Laboratory data

## Fe (γ (fcc))
Measured results
vacancy migration energy: 1.26 eV

## Sn (single vacancy; self-diffusion activation energy minus vacancy formation energy)
Measured results
vacancy migration energy: 0.53 eV

## Al (monovacancy)
Measured results
vacancy migration energy: 0.65 eV

## Nb3Pt (Pm-3n, A15, neutron-irradiated, approximate, from only two temperatures, 1023 to 1173 K)
Measured results
vacancy migration energy: 2.5 eV

## NaF (for F)
Measured results
vacancy migration energy: 1.46 eV

## BeO (activation energy of effective vacancy mobility, no 1/T in prefactor, for Be)
Measured results
vacancy migration energy: 2.83 eV

## ZnSe (for Zn)
Measured results
vacancy migration energy: 1.26 eV

## PbCl2 (for Cl)
Measured results
vacancy migration energy: 0.38 eV

## CsCl (anion vacancy, for Cl)
Measured results
vacancy migration energy: 0.3 eV

## Ge (neutral vacancy, 420 to 620 K)
Measured results
vacancy migration energy: 0.52 eV

## LaCoO3 (perovskite, for O)
Measured results
vacancy migration energy: 0.78 eV

## PbF2 (Fm-3m, fluorite, for F)
Measured results
vacancy migration energy: 0.25 eV

## KCl (Fm-3m, NaCl structure, enthalpy, for K)
Measured results
vacancy migration energy: 0.68 eV

## Zr (for Zr)
Measured results
vacancy migration energy: 0.8 eV

## KCl (free vacancy, for K)
Measured results
vacancy migration energy: 0.73 eV

## HfO2 (ceramic, monoclinic, from tracer diffusion, vacancy concentration fixed by acceptor impurities, for O)
Measured results
vacancy migration energy: 0.48 eV